Laboratory data

When ScB2 (Richardson value, stabilized emission, A = 4.6 A/cm2/K2) is measured, the work function is 2.8 eV. Researchers measured CdTe (approximate value, p-type solar cell absorber) and found that its work function is 5.5 eV. Researchers measured LaB6 (ceramic, polycrystalline, 96.2% dense, from electron emission study) and found that its work function is 2.4 eV. When GaN ((0001) face, p-type, clean surface) is measured, the work function is 3.6 eV. Researchers measured Ho2O3 (effective work function, 1600 K) and found that its work function is 3.2 eV. Researchers measured SrO (Richardson constant A = 6.9 A/cm2/K2) and found that its work function is 2 eV. Researchers measured Mg (in vacuum) and found that its work function is 3.7 eV. Researchers measured Mo ((110) face) and found that its work function is 4.9 eV. When W ((111) face) is measured, the work function is 4.4 eV. When Ag (99.99% pure, degassed at 5e-8 Torr) is measured, the work function is 4 eV. When Cs is measured, the work function is 2.1 eV. When Sr (fcc) is measured, the work function is 2.6 eV. Researchers measured W and found that its work function is 4.5 eV. When BaS is measured, the work function is 2.6 eV. When Fe (approximate) is measured, the work function is 4.7 eV. When Se (gray, listed as electronic, not thermal, work function) is measured, the work function is 5.9 eV. When Pt (Richardson plot value) is measured, the work function is 5.3 eV. When TiO2 (film, bare electron transport layer) is measured, the work function is 4.2 eV. When ZrC (298 K) is measured, the work function is 3.2 eV. When Si (clean surface) is measured, the work function is 4.8 eV. When C (298 K) is measured, the work function is 4.8 eV. Researchers measured Zn (approximate value) and found that its work function is 4.3 eV. Researchers measured Fe (bcc) and found that its work function is 4.6 eV. Researchers measured SrTiO3 ((100) face, ion-bombarded surface) and found that its work function is 2.8 eV.